Laboratory data

Cd3As2 (bulk, inverted band structure) by measurement -> gap (negative if inverted) -0.19 eV
HgTe (0 K) by measurement -> gap (negative if inverted) -0.28 eV